composition	formation enthalpy (measured) [kJ/mol]
PdCl2 (orthorhombic)	-163
CaMg(CO3)2 (dolomite, 298 K)	-2330
CdSe (α, from vapour pressure at 813-1013 K, 298.15 K)	-142
NbO2 (298 K)	-799
CoAl (Pm-3m, B2)	-108
LiH (Fm-3m, rock-salt)	-91
Na2B2O4 (298 K)	-1960
Gd2O3 (monoclinic)	-1820
CuAl2O4 (298 K)	-1820
V3B2 (298 K)	-304
CeO2 (298 K)	-1090
Na3UO4 (298.15 K)	-2020